Reported measurements

As measured, Ti (isothermal, 100 K) is found to have a bulk modulus of 109.4 GPa.
Si (Fd-3m, diamond, 0 K) was studied experimentally, and its bulk modulus equals 97.7 GPa.